Laboratory data

composition, source, unit cell
CaAl4O7 (monoclinic), experimental, "a = 12.84 Å, b = 8.862 Å, c = 5.431 Å"
"Ga2Se3 (α, cubic)", experimental, a = 5.43 Å
"LaSi2 (GdSi2 type, along b)", experimental, b = 4.182 Å
CuGeO3 (296 K), experimental, "a = 4.801 Å, b = 8.473 Å, c = 2.942 Å"
Mg3Si2O5(OH)4 (parachrysotile), experimental, "a = 5.3 Å, b = 9.24 Å, c = 14.7 Å"
"Sr2IrO4 (I4/mmm, K2MgF4 type)", experimental, "a = 3.89 Å, c = 12.92 Å"
V2O5 (orthorhombic), experimental, "a = 11.51 Å, b = 4.369 Å, c = 3.563 Å"
Fe3B0.63P0.37 (tetragonal), experimental, "a = 8.812 Å, c = 4.375 Å"
LuBa2Cu3O7 (average of several reports), experimental, "a = 3.83 Å, b = 3.88 Å, c = 11.63 Å"
Ni2GaAs (hexagonal), experimental, a = 3.83 Å
"ZnFe2O4 (Fd-3m, powder, spinel, minor phase in hexaferrite powder, 298 K)", experimental, a = 8.433 Å
"YCo4B4 (P42/nmc, 298 K)", experimental, "a = 5.028 Å, c = 7.015 Å"
Pb2Sb2S5 (orthorhombic), experimental, b = 4.042 Å
K2H2P2O7(H2O)0.5, experimental, "a = 17.92 Å, b = 7.01 Å, c = 14.27 Å"
"Zn2TiO4 (α, tetragonally distorted spinel, pseudocubic spinel cell)", experimental, "a = 8.494 Å, c = 8.415 Å"
SiO2 (low-tridymite), experimental, "a = 9.98 Å, b = 17.26 Å, c = 8.18 Å"